Laboratory data

compound	diffusion prefactor D0 (measured) [cm²/s]
V (polycrystal, for O, 343 to 463 K)	0.013
Si (intrinsic doping, inert N2 ambient, for P, 1113 to 1423 K)	0.6